Measured properties

- Cu2O (Pn-3m, cuprite, X-ray density, 299 K): density (experimental) 6.1047 g/cm³
- NaCrSi2O6 (C2/c, ureyite, 298 K): density (experimental) 3.59 g/cm³
- Bi4Cu4S9 (Pnma, X-ray density): density (experimental) 6.238 g/cm³
- CO2 (solid): density (experimental) 1.56 g/cm³
- Ca8(B6O11)3Cl4(H2O)4 (hilgardite): density (experimental) 2.71 g/cm³
- Cu (specific gravity, 1807 data): density (experimental) 8.8 g/cm³
- Ce (hcp): density (experimental) 6.844 g/cm³
- Pb9As13S28 (liveingite, monoclinic, calculated from X-ray cell): density (experimental) 5.52 g/cm³
- TlBr (cubic): density (experimental) 7.458 g/cm³
- Cu46Zr42Al7Y5 (amorphous, bulk metallic glass): density (experimental) 7.23 g/cm³
- NaCa3(UO2)(SO4)(CO3)3F(H2O)10 (P-1, schröckingerite, calculated from X-ray cell): density (experimental) 2.547 g/cm³
- SiO2 (amorphous, silica glass for optical fibre): density (experimental) 2.25 g/cm³
- CaMgSi2O6 (C2/c, diopside, 298 K): density (experimental) 3.26 g/cm³
- MgO (Fm-3m, periclase, true density, fully sintered): density (experimental) 3.61 g/cm³
- Cd3P2 (tetragonal Zn3P2 type): density (experimental) 5.6 g/cm³
- Dy3Fe27.4Cr1.6 (C2/m, powder): density (experimental) 8.138 g/cm³